Measured properties

In the laboratory, FeOOH (goethite) shows a Néel temperature of 393 K.
In the laboratory, SmNiO3 (perovskite, bulk) shows a Néel temperature of 220 K.
In the laboratory, Sr2NiTeO6 (nanocrystalline sample) shows a Néel temperature of 35 K.
According to lab measurements, Mn0.95V0.05O (Fm-3m, NaCl type, defective oxygen sublattice) has a Néel temperature of 155 K.
According to lab measurements, Cr2.7Ti0.3Se4 has a Néel temperature of 38 K.
According to lab measurements, Cs2CoCl4 has a Néel temperature of 0.22 K.
According to lab measurements, Cr2As has a Néel temperature of 423 K.
According to lab measurements, BiFeO3 (trigonal) has a Néel temperature of 643 K.
According to lab measurements, MnSe0.6Te0.4 (Fm-3m, NaCl type) has a Néel temperature of 120 K.
According to lab measurements, Nd (P63/mmc, dhcp) has a Néel temperature of 20 K.
According to lab measurements, IrF6 (approximate value) has a Néel temperature of 8 K.
In the laboratory, GeCo2O4 shows a Néel temperature of 20 K.
In the laboratory, FeO (fcc cation lattice) shows a Néel temperature of 198 K.
According to lab measurements, GdNiO3 (perovskite) has a Néel temperature of 185 K.
In the laboratory, Mn0.5Zn0.5F2 shows a Néel temperature of 21 K.
In the laboratory, KFeF3 (Pm-3m, polycrystal, cubic perovskite) shows a Néel temperature of 113 K.